Measured properties

According to lab measurements, SiC (ceramic, α, sintered with 0.4 wt% B and 0.5 wt% C, 1.9% porosity, 293 K) has a thermal conductivity of 110 W/(m K).
According to lab measurements, Pd (600 K) has a thermal conductivity of 80 W/(m K).
According to lab measurements, SiC (ceramic, pressureless sintered, density 3.15 g/cm3) has a thermal conductivity of 92 W/(m K).
In the laboratory, Th (α, 1000 K) shows a thermal conductivity of 58 W/(m K).
In the laboratory, CaYAlO4 (Nd-doped, along c, 298 K) shows a thermal conductivity of 3.3 W/(m K).
In the laboratory, TiO2 (P42/mnm, ceramic, rutile, 298 K) shows a thermal conductivity of 8.3 W/(m K).
In the laboratory, Ti shows a thermal conductivity of 16 W/(m K).
According to lab measurements, Si3N4 (ceramic, gas pressure sintered 1900 °C 48 h, 2 mol% Yb2O3 + 5 mol% MgSiN2 additives, 298 K) has a thermal conductivity of 142 W/(m K).